Measured properties

| composition | Grüneisen parameter, measured |
|---|---|
| KCl (298 K) | 1.6 |
| Ni | 1.93 |
| PbS (galena) | 1.94 |
| MgAl2O4 (Fd-3m, spinel, natural ordered spinel, 298 K) | 1.52 |
| NaF (Fm-3m, NaCl structure, low-temperature limit (T to 0 K)) | 0.92 |
| Cu (standard conditions) | 1.98 |
| Al (Fm-3m, fcc, 298 K) | 2.16 |
| Mo (Im-3m, bcc, 293 K) | 1.6 |
| Mn (derived from expansion, compressibility and heat capacity) | 2.42 |
| LiF (Fm-3m, rocksalt, low-temperature limit) | 1.7 |
| Sn (from measured expansion, compressibility, heat capacity, 298 K) | 2.14 |
| CaWO4 (tetragonal, Hill average of measured adiabatic single-crystal elastic constants, 295 K) | 1.13 |
| CoO (Fm-3m, rock salt, 303 K) | 2.175 |
| Pb (293 K) | 2.73 |
| Fe2SiO4 (500 K) | 1.16 |
| CuCl (F-43m, zincblende, low-temperature limit, approximate) | -2 |